Experiments find that Ca0.6Na0.8Al2Si3.6O11.2 (labradorite) has a density of 2.7 g/cm³.